Reported measurements

AuTi (B19) | experimental | unit cell a = 4.63 Å, b = 2.944 Å, c = 4.88 Å
NiP2 (monoclinic, NiP2 type, annealed at 700 C, with Ni5P4) | experimental | unit cell a = 6.359 Å
LiTl (Pm-3m, CsCl type) | experimental | unit cell a = 3.42 Å
Cs2CuCl2.8Br1.2 (orthorhombic) | experimental | unit cell a = 9.949 Å, b = 7.7 Å, c = 12.596 Å
BaAlF5 (β) | experimental | unit cell a = 5.152 Å, b = 19.567 Å, c = 7.557 Å
Th (α, cF4) | experimental | unit cell a = 5.084 Å
K2NiF4 (I4/mmm, K2NiF4 type, 298 K) | experimental | unit cell a = 4.006 Å, c = 13.076 Å
Fe (Fm-3m, γ (fcc), 99.46% iron, 1643 K) | experimental | unit cell a = 3.688 Å